Values from experiment

GaAs (F-43m, zincblende, 973 K) | experimental | thermal conductivity 0.1 W/(cm K)
Cu (293 K) | experimental | thermal conductivity 3.911 W/(cm K)
Hf (hexagonal, 298 K) | experimental | thermal conductivity 0.223 W/(cm K)
InSb (solid during melt growth) | experimental | thermal conductivity 0.0474 W/(cm K)
Mg (80 K) | experimental | thermal conductivity 1.95 W/(cm K)
C (Fd-3m, diamond, type IIa, maximum, 80 to 100 K) | experimental | thermal conductivity 125 W/(cm K)
B6P (R-3m, 295 K) | experimental | thermal conductivity 0.5 W/(cm K)
C (Fd-3m, diamond, type IIb, 150 K) | experimental | thermal conductivity 32.6 W/(cm K)
MgAl2O4 (ceramic, spinel, not fully dense, bulk density 3.27 g/cm3, 1423.2 K) | experimental | thermal conductivity 0.0481 W/(cm K)
BeO (ceramic, 99.5% BeO) | experimental | thermal conductivity 2.2 W/(cm K)
Pb (573 K) | experimental | thermal conductivity 0.33 W/(cm K)
AlAs | experimental | thermal conductivity 0.91 W/(cm K)
InAs (total, n-type, resistivity 4.5e-4 ohm cm, 1023 K) | experimental | thermal conductivity 0.075 W/(cm K)
Au (at least 99.9% pure, 1200 K) | experimental | thermal conductivity 2.62 W/(cm K)
SiO2 (amorphous, 373 K) | experimental | thermal conductivity 0.016 W/(cm K)
SrTiO3 (along [100], 140 K) | experimental | thermal conductivity 0.168 W/(cm K)
SiO2 (amorphous, vitreous, 373 K) | experimental | thermal conductivity 0.0142 W/(cm K)
NH4H2PO4 (tetragonal, in the basal plane, 313.2 K) | experimental | thermal conductivity 0.0126 W/(cm K)
BeO (ceramic, 98% pure, density 2.9 g/cm3, 293 K) | experimental | thermal conductivity 2.1 W/(cm K)
Al (573 K) | experimental | thermal conductivity 2.38 W/(cm K)
Cd (purity at least 99.9%, 300 K) | experimental | thermal conductivity 0.968 W/(cm K)
La2Be2O5 (along b) | experimental | thermal conductivity 0.047 W/(cm K)
GaN (bulk material) | experimental | thermal conductivity 3 W/(cm K)
Zn (293 K) | experimental | thermal conductivity 1.1 W/(cm K)